Laboratory data

## CuCl (at 10600 nm, cubic -43m, r41, unclamped (low frequency))
Experimental results
Pockels coefficient: 3.2 pm/V

## InP (F-43m, at 1208 nm, zincblende, r41, clamped (constant strain))
Experimental results
Pockels coefficient: -1.54 pm/V

## NH4H2PO4 (at 546.1 nm, longitudinal field along optic axis, 293 K)
Experimental results
Pockels coefficient: 8.5 pm/V

## LiNbO3 (at 632.8 nm, r22, clamped, stoichiometric, 298 K)
Experimental results
Pockels coefficient: 4.5 pm/V

## InP (F-43m, at 1064 nm, zincblende, r41)
Experimental results
Pockels coefficient: 1.34 pm/V

## LiIO3 (at 633 nm, r13)
Experimental results
Pockels coefficient: 4.1 pm/V

## Sr0.75Ba0.25Nb2O6 (P4bm, tetragonal tungsten bronze, r42)
Experimental results
Pockels coefficient: 42 pm/V

## LiNbO3 (at 500 nm, r42)
Experimental results
Pockels coefficient: 30 pm/V

## GaAs (at 1060 nm, r14, from LO and TO Raman efficiencies)
Experimental results
Pockels coefficient: 1.5 pm/V

## LiNbO3 (at 632.8 nm, r13, unclamped, congruent, 298 K)
Experimental results
Pockels coefficient: 10.5 pm/V

## Ba2NaNb5O15 (at 633 nm, r42, clamped)
Experimental results
Pockels coefficient: 75 pm/V

## HgS (at 630 nm, point group 32, r41)
Experimental results
Pockels coefficient: 1.4 pm/V

## Ba(NO2)2(H2O) (at 633 nm, r13, unclamped)
Experimental results
Pockels coefficient: 3.47 pm/V

## SiO2 (quartz, r11, clamped)
Experimental results
Pockels coefficient: 0.23 pm/V

## LiTaO3 (at 3391.3 nm, r13, unclamped, 298 K)
Experimental results
Pockels coefficient: 4.5 pm/V

## SiO2 (at 632.8 nm, quartz, r41)
Experimental results
Pockels coefficient: 0.19 pm/V

## CdTe (F-43m, at 1060 nm, zincblende, r41, unclamped)
Experimental results
Pockels coefficient: 4.5 pm/V

## LiTaO3 (at 633 nm, r13, unclamped)
Experimental results
Pockels coefficient: 7 pm/V

## Bi12GeO20 (at 633 nm)
Experimental results
Pockels coefficient: 3.4 pm/V

## Sr0.6Ba0.4Nb2O6 (at 633 nm, r13, unclamped, absolute value)
Experimental results
Pockels coefficient: 37 pm/V

## SiC (F-43m, film, 3C, component not stated; extracted from 3C SiC-on-insulator device)
Experimental results
Pockels coefficient: 2.6 pm/V

## LiNbO3 (at 1320 nm, r33, unclamped, congruent, 3 mol% Ti doped)
Experimental results
Pockels coefficient: 33.6 pm/V

## LiTaO3 (r51 = r42, clamped)
Experimental results
Pockels coefficient: 20 pm/V

## ZnS (at 500 nm, cubic -43m, r41)
Experimental results
Pockels coefficient: 1.81 pm/V